Measured properties

According to lab measurements, PbO (powder, 4f7/2, for Pb) has a core-level binding energy of 137.4 eV.
In the laboratory, C3N4 (powder, graphitic, N 1s, tertiary N-(C)3 nitrogen, contamination C 1s at 284.6 eV, for N) shows a core-level binding energy of 399.6 eV.
In the laboratory, Ag0.91Au0.09 (3d3/2, for Ag) shows a core-level binding energy of 374 eV.
In the laboratory, Cu(NH3)4SO4(H2O) (1s, for N) shows a core-level binding energy of 399.3 eV.
According to lab measurements, Ta2O5 (film, 4f5/2, in passive film on Ni superalloy, for Ta) has a core-level binding energy of 27.8 eV.
In the laboratory, CrP3 (2p3/2, for P) shows a core-level binding energy of 129.1 eV.
In the laboratory, Zn3(PO4)2 (P 2p, C 1s reference 285 eV, for P) shows a core-level binding energy of 134.2 eV.
In the laboratory, Yb (4p1/2, for Yb) shows a core-level binding energy of 388.9 eV.
According to lab measurements, GaP ((110) face, Ga 3d, cleaved surface, for Ga) has a core-level binding energy of 20.13 eV.
In the laboratory, K2Ni(CN)4 (2p3/2, for Ni) shows a core-level binding energy of 855.4 eV.
In the laboratory, As (2s, relative to valence band top, for As) shows a core-level binding energy of 1527 eV.
In the laboratory, Fe2O3 (2p, species in wear transfer film, C 1s at 284.8 eV, for Fe) shows a core-level binding energy of 710.9 eV.
According to lab measurements, Mo0.9Re0.1S2 (2p3/2, S connected to a Re atom, for S) has a core-level binding energy of 161.9 eV.
According to lab measurements, HfO2 (film, monoclinic, 1s, lattice O-Hf peak, oxygen-deficient film (Hf:O 1:1.8), C 1s at 284.6 eV, for O) has a core-level binding energy of 530.23 eV.
In the laboratory, As (M3 (3p3/2), for As) shows a core-level binding energy of 141 eV.
In the laboratory, Cu2ZnSnS4 (film, 2p3/2; pulsed laser deposited, annealed, for Cu) shows a core-level binding energy of 933 eV.
According to lab measurements, K2Pd(CN)4 (3d3/2, for Pd) has a core-level binding energy of 344.3 eV.
In the laboratory, Rh (4p, for Rh) shows a core-level binding energy of 48.3 eV.
In the laboratory, K4Fe(CN)6 (2p3/2, for Fe) shows a core-level binding energy of 709.1 eV.
According to lab measurements, K3Al(OH)6Mo6O18(H2O)7 (1s, relative to C 1s = 285 eV, sample preheated to 100 C in spectrometer, may be partly dehydrated, for O) has a core-level binding energy of 531.1 eV.
According to lab measurements, Ni70Au30 (2p1/2, for Ni) has a core-level binding energy of 869.4 eV.
In the laboratory, LiSO2F (film, 2p doublet, lower line, component of mixed surface layer on Li, LiPF6 electrolyte, for S) shows a core-level binding energy of 170.2 eV.
According to lab measurements, Mo (3d5/2, for Mo) has a core-level binding energy of 227.6 eV.
In the laboratory, TiO2 (I41/amd, powder, anatase, O 1s, lattice oxide peak, C 1s reference at 284.9 eV, for O) shows a core-level binding energy of 530 eV.